Experiments find that Th (mean from 20 °C, 293 to 373 K) has a linear thermal expansion coefficient of 10.5 10⁻⁶/K.
Experiments find that Al2O3 (ceramic, 99.7% Al2O3, 293 to 1273 K) has a linear thermal expansion coefficient of 8.1 10⁻⁶/K.
Experiment gives (NH4)2SO4 (mascagnite, along a, 298 K) a linear thermal expansion coefficient of 32.72 10⁻⁶/K.
Experiment gives LiAlSi2O6 (polycrystal, beta-spodumene, 293 to 1273 K) a linear thermal expansion coefficient of 0.9 10⁻⁶/K.
Experiments find that Al (Fm-3m, fcc, 99.996 mass% purity, 293 to 373 K) has a linear thermal expansion coefficient of 24.58 10⁻⁶/K.
Experiments find that Pu2O3 (Ia-3, α (C), Mn2O3 type body-centred cubic, 298 to 573 K) has a linear thermal expansion coefficient of 9 10⁻⁶/K.
Experiment gives GaAs (1511 K) a linear thermal expansion coefficient of 7.97 10⁻⁶/K.
Experiment gives KAl2(AlSi3O10)(OH)2 (muscovite, natural mineral, parallel to cleavage plane, in the basal plane) a linear thermal expansion coefficient of 8.8 10⁻⁶/K.
Experiment gives LaF3 (hexagonal, in the basal plane, 288 K) a linear thermal expansion coefficient of 17 10⁻⁶/K.
Experiments find that Si (Fd-3m, diamond, 298 to 773 K) has a linear thermal expansion coefficient of 3.54 10⁻⁶/K.
Experiments find that H2O (ice I, along c, 193 to 213 K) has a linear thermal expansion coefficient of 35 10⁻⁶/K.
Experiments find that Fe (293 to 1173 K) has a linear thermal expansion coefficient of 15.3 10⁻⁶/K.
Experiments find that Ta (Im-3m, bcc (A2)) has a linear thermal expansion coefficient of 6.58 10⁻⁶/K.
Experiment gives Al2SiO5 (P-1, kyanite, principal strain component, triclinic crystal, along principal axis 15 deg from c, 298 to 1073 K) a linear thermal expansion coefficient of 11 10⁻⁶/K.
Experiments find that Zn has a linear thermal expansion coefficient of 28.2 10⁻⁶/K.
Experiments find that TiO2 (along c, 300 K) has a linear thermal expansion coefficient of 8.8 10⁻⁶/K.